formula, source, melting point [°C]
CaAl12O19 (colourless variety), measured, 1850
Te (spiral), measured, 452